Reported measurements

Experiment gives Nb (Im-3m, bcc, 293 K) a density of 8.66 g/cm³. Experiments find that Pt3Fe (isoferroplatinum, calculated from X-ray cell) has a density of 18.41 g/cm³. Experiments find that GeS2 (amorphous) has a density of 2.76 g/cm³. Experiment gives V7S8 (P3221, eliopoulosite, from empirical formula with minor Ni, Fe, Co, Mo) a density of 4.545 g/cm³. Experiments find that Cu3AsS4 (Pmn21, enargite, natural mineral, minor Fe and Zn) has a density of 4.51 g/cm³. Experiment gives Mn3(PO4)B(OH)6 (seamanite) a density of 3.13 g/cm³. Experiment gives Cr2Ta (P63/mmc, C14) a density of 11.2 g/cm³. Experiment gives KAlSi3O8 (potassium feldspar) a density of 2.6 g/cm³. Experiments find that NpB2 (hexagonal, theoretical density) has a density of 12.47 g/cm³. Experiments find that TiN (cubic fcc) has a density of 5.39 g/cm³. Experiments find that Y (293 K) has a density of 4.477 g/cm³. Experiments find that PdHg (P4/mmm, potarite, measured on natural mineral) has a density of 14.88 g/cm³. Experiments find that BaSO4 (barite, listed as specific gravity) has a density of 4.5 g/cm³. Experiment gives NaBePO4 (beryllonite, from specific gravity) a density of 2.85 g/cm³. Experiment gives HgIn2S4 (Fd-3m, spinel, calculated from lattice parameter) a density of 5.815 g/cm³. Experiment gives Cs4(SeO4)(HSeO4)2(H3AsO4) (P21, calculated from unit cell) a density of 3.78 g/cm³. Experiments find that Ba2NaNb5O15 (orthorhombic, 298 K) has a density of 5.4 g/cm³. Experiment gives Nd (hexagonal close-packed, 293 K) a density of 7 g/cm³. Experiment gives Th (240 K) a density of 11.719 g/cm³. Experiments find that BeAl2O4 (Pnma, chrysoberyl, approximate average specific gravity of gem material) has a density of 3.71 g/cm³. Experiment gives K4CdCl6 (293 K) a density of 2.655 g/cm³. Experiment gives FeS2 (Pa-3, pyrite, natural mineral, specific gravity) a density of 5 g/cm³. Experiments find that RbAuO2 (Cmcm, KCuO2 type) has a density of 6.2 g/cm³. Experiment gives CdY4S7 (monoclinic, calculated from X-ray cell) a density of 4.28 g/cm³.